## Cu0.69Be0.31 (β, partial diffusion coefficient, composition approximate, for Cu, 923 to 1113 K)
Measured results
activation energy of diffusion: 25 kcal/mol